Measured properties

compound, source, refractive index
"CaMg0.97Fe0.03(CO3)2 (R-3, at 535 nm, dolomite, along c)", lab-measured, 1.5